Measured properties

According to lab measurements, Na0.6Sr0.2Zr2(PO4)3 (R-3c, ceramic, X-ray density) has a density of 3.2 g/cm³.
In the laboratory, LiSrGaN2 (monoclinic, calculated from X-ray cell, 173 K) shows a density of 4.9 g/cm³.
According to lab measurements, ZnF2 (P42/mnm, rutile, 298 K) has a density of 5 g/cm³.
In the laboratory, NaCa4Al3Si5O19 (sarcolite, calculated from X-ray cell) shows a density of 3 g/cm³.
In the laboratory, SiH0.13 (amorphous, film, hydrogenated amorphous silicon, contains microvoids) shows a density of 2.2 g/cm³.
According to lab measurements, Si3N4 (amorphous, film, LPCVD at 800 C, about 5 at.% H) has a density of 3.1 g/cm³.
In the laboratory, Ag2S (Im-3m, argentite) shows a density of 7.1 g/cm³.
According to lab measurements, Ta4AlC3 (P63/mmc, β, theoretical density from lattice parameters) has a density of 13 g/cm³.